Measured properties

formula & method & static permittivity \\
\hline
LiNbO3 (constant stress, in the basal plane) & experiment & 84.6 \\
Sm2Ba0.95Sr0.05ZnO5 (ceramic, microwave frequency) & experiment & 22.1 \\